Values from experiment

composition & method & density [g/cm³] \\
\hline
Mg1.8Fe0.2SiO4 (olivine) & experiment & 3.34 \\
ZrO2 (P212121, orthorhombic) & experiment & 6.22 \\
GaSb (F-43m, sphalerite) & experiment & 5.66 \\
Sb2S2O (kermesite, specific gravity of natural mineral) & experiment & 4.6 \\
NaMgF3 (Pnma, neighborite, measured specific gravity) & experiment & 3.03 \\
Li3N (hexagonal) & experiment & 1.28 \\
Na2Mn(SeO4)2(H2O)2 (P21/c) & experiment & 3.25 \\
Mg0.82Fe1.18SiO4 (Pnma, olivine, natural mineral, specific gravity) & experiment & 3.88 \\
Al2O3 (fibre) & experiment & 3.95 \\
SiO2 (quartz, artificial, 298 K) & experiment & 2.642 \\
Ba(Sr0.33Ta0.67)O3 (perovskite-type) & experiment & 7.295 \\
KCl (Fm-3m, sylvite) & experiment & 1.993 \\
CaSn3 (298 K) & experiment & 5.989 \\
Ca12Al14O33 (cubic) & experiment & 2.7 \\
CaLu2O4 (Pnma, CaFe2O4 type) & experiment & 8.09 \\
H2S2O7 (293 K) & experiment & 1.89 \\
TiSi2 & experiment & 4.13 \\
TiO2 (theoretical density) & experiment & 4.29 \\
NiCl2(H2O)6 (nickelbischofite) & experiment & 1.929 \\
Be (hexagonal, 293 K) & experiment & 1.86 \\
Mn3Al2(SiO4)3 (garnet) & experiment & 4.2 \\
Ga3Ge6Ni13 (P3121, X-ray density) & experiment & 8.74 \\
Sn (β (tetragonal), 293 K) & experiment & 7.3 \\
ZrSiO4 (zircon) & experiment & 4.56 \\